Values from experiment

As measured, NiO (Fm-3m, rocksalt, mean over the MX6 octahedron, for Ni-O) is found to have a bond length of 2.1 Å. NaBr (for Na-Br) was studied experimentally, and its bond length equals 3 Å. As measured, MoP2 (MoP2 type (oC12), shortest Mo-Mo distance, for Mo-Mo) is found to have a bond length of 3.1 Å. La0.5Ca0.5Mn0.85Cu0.15O3 (Pnma, powder, orthorhombic perovskite, shortest Mn-O(2) bond, nominal composition, for Mn-O, 300 K) was studied experimentally, and its bond length equals 1.9 Å. As measured, K2Mo8O16 (Mo(1)-O(3), regular clusters, for Mo-O) is found to have a bond length of 1.9 Å. As measured, Au (foil, for Au-Au) is found to have a bond length of 2.9 Å. Cd (A3, for Cd-Cd, 293 K) was studied experimentally, and its bond length equals 3 Å. (ClS)2N(MoCl5(NSCl)) (P21/c, in cation, S(3)-Cl(8), for S-Cl) was studied experimentally, and its bond length equals 2 Å. FeS (P63/mmc, NiAs type, for Fe-Fe, along c) was studied experimentally, and its bond length equals 2.9 Å. As measured, Hg2(H2PO4)2 (P21/c, shortest Hg-O bond, for Hg-O) is found to have a bond length of 2.1 Å. As measured, Sb (rhombic, for Sb-Sb) is found to have a bond length of 2.9 Å.